| compound | defect level above the valence band [meV], measured |
|---|---|
| GaN (P63mc, wurtzite, acceptor, doubly negative Zn on N site (tentative), D-band, for Zn) | 1420 |
| GaN (acceptor, approximate value, for Mg) | 150 |
| Ge (acceptor, ionization energy, for Ga) | 10.97 |
| CuInSe2 (acceptor, for Cu on In antisite) | 75 |
| GaN (acceptor, activation energy, approximate, for Mg) | 170 |
| SiC (4H, acceptor, hexagonal Si site, for Al) | 197.9 |
| SiC (4H, shallow acceptor, for Al) | 190 |
| ZnO (shallow acceptor, Zn site, approximate, for Na) | 300 |
| GaAs (acceptor, on As site, for Si) | 34.5 |
| Ge (neutral acceptor, ionization energy, for Ga) | 10.97 |
| Ge (acceptor, for In) | 12 |
| Si (acceptor, substitutional, for Al) | 67 |
| GaN (acceptor, ion-implanted, for Mg) | 170 |
| SiC (R3m, 15R, acceptor, c-site, for Ga, 4 K) | 305 |
| InP (acceptor, for Cd) | 57 |
| GaAs0.62P0.38 (acceptor, Be-implanted, for Be) | 35 |
| SiC (3C, acceptor, Si site, for Al) | 257 |
| InSb (shallow acceptor, from absorption edge with assumed gap of 235.7 meV, for Zn or Cd, 10 K) | 7.9 |
| SiC (R3m, 15R, acceptor, second cubic site, for Al) | 230 |
| GaN (acceptor, optical, approximate, for Be) | 250 |
| ZnO (deep acceptor, Zn site, for Li) | 800 |
| GaAs (acceptor, for C) | 26.4 |
| ZnSe (shallow acceptor, Zn site, for Li) | 115 |
| SiC (3C, acceptor, for Al) | 269 |